Measured properties

## HgS (metacinnabar)
Lab-measured results
standard entropy: 21 cal/(mol K)

## U (Cmcm, α, 298 K)
Lab-measured results
standard entropy: 12 cal/(mol K)

## PdO (298 K)
Lab-measured results
standard entropy: 9.3 cal/(mol K)

## K2SO4 (orthorhombic, 298 K)
Lab-measured results
standard entropy: 42 cal/(mol K)